Values from experiment

| composition | unit cell, experimental |
|---|---|
| CdS (β, cubic) | a = 5.818 Å |
| Ca3FeRhO6 (R-3c, K4CdCl6 type) | a = 9.188 Å, c = 10.775 Å |
| Ni49.9Mn28.5Ga21.6 (Fm-3m, polycrystal, L21 austenite, as-spun fibre, 298 K) | a = 5.83 Å |
| Pb4Fe(AsO3)2Cl4(H2O)2 (nealite) | a = 6.548 Å, b = 10.243 Å, c = 5.587 Å |